Experimental results

| composition | Curie-Weiss temperature [K], experimental |
|---|---|
| Mn0.50Ga0.50 (673 to 958 K) | -377 |
| FeI2 (P-3m1) | -23 |
| Cr2O3 (R-3c, Al2O3 type) | -485 |
| NpOs2 (Fd-3m, cubic Laves phase (MgCu2 type)) | 7 |
| ZrZn2 | 32 |
| Fe (extrapolated from inverse susceptibility) | 1093 |
| Bi0.5Sr0.25Ba0.25Fe0.5Mn0.25Ti0.25O3 (double perovskite) | -43 |
| U3O8 | -170 |
| La0.9174Gd0.0826Al2 (Fd-3m, cubic Laves phase) | 5.5 |
| MnBr2(H2O)4 (along c, 15 to 294 K) | -1.3 |
| Gd (fit above 300 K) | 302 |
| GdZn2 (Imma, KHg2 type) | 70 |
| CuBrBa2Nb3O10 (P4/mmm) | 14.9 |
| HoAl | 22 |
| CuCr0.3Rh1.7Se4 (Fd-3m, spinel) | 120 |
| YbP | -11 |